Li(AlSi4O10) (at 589 nm, petalite, single value) by measurement -> refractive index 1.51